Laboratory data

- Cr36Mn64 (from power-law fit of resistivity derivative): Néel temperature (measured) 723 K
- LiFePO4: Néel temperature (measured) 50 K